Experimental results

In the laboratory, Mn3Al2(SiO4)3 (at 589 nm, spessartite) shows a refractive index of 1.8.

In the laboratory, CaF2 (Fm-3m, at 768.45 nm, fluorite, relative to vacuum, 291 K) shows a refractive index of 1.4.

According to lab measurements, Na2H2P2O6(H2O)6 (at 589 nm, least principal value) has a refractive index of 1.5.

According to lab measurements, CdCO3 (R-3c, at 589 nm, calcite type, in the basal plane) has a refractive index of 1.8.

In the laboratory, As2Se3 (amorphous, film, at 1550 nm, as-deposited) shows a refractive index of 2.8.

In the laboratory, Au (at 488 nm) shows a refractive index of 1.

In the laboratory, ZnS (approximate) shows a refractive index of 2.3.

In the laboratory, CoSi2 (Fm-3m, at 590 nm, fluorite) shows a refractive index of 3.1.

In the laboratory, CaAl2Si2O8 (at 589 nm, orthorhombic anorthite, middle principal value) shows a refractive index of 1.6.

In the laboratory, MgF2 (ceramic, sintered infrared optical material) shows a refractive index of 1.3.

In the laboratory, (UO2)8O2(OH)12(H2O)12 (at 589 nm, schoepite, middle principal value) shows a refractive index of 1.7.

According to lab measurements, AlF3 (at 589 nm, in the basal plane) has a refractive index of 1.4.

According to lab measurements, LiNbO3 (film, at 632.8 nm, liquid-phase epitaxial film on Z-cut LiTaO3, along c) has a refractive index of 2.2.

In the laboratory, Ca0.6Fe1.4Si2O6 (at 589 nm, clinopyroxene, greatest principal value) shows a refractive index of 1.8.

In the laboratory, CaWO4 (I41/a, at 667 nm, scheelite, along c) shows a refractive index of 1.9.

In the laboratory, BeAlSiO4(OH) (at 589 nm, euclase, least principal value) shows a refractive index of 1.7.